Laboratory data

- CuBr: formation enthalpy (lab-measured) -24.98 kcal/mol
- RbBr (relative to gaseous bromine, 298 K): formation enthalpy (lab-measured) -99.2 kcal/mol